compound	Young's modulus (lab-measured) [GPa]
Al2O3 (ceramic, corundum, approximate, transparent sintered, sub-micron grains)	400
Sn (tetragonal)	53.9